{"formula": "MgAl2O4 (Fd-3m, spinel, Hill average from single-crystal elastic constants, 298 K)", "source": "lab-measured", "longitudinal speed of sound [km/s]": 9.76}
{"formula": "Pt", "source": "lab-measured", "longitudinal speed of sound [km/s]": 4.15}
{"formula": "MgO (along [110], 293 K)", "source": "lab-measured", "longitudinal speed of sound [km/s]": 9.66}
{"formula": "SiO2 (quartz, natural)", "source": "lab-measured", "longitudinal speed of sound [km/s]": 5.73}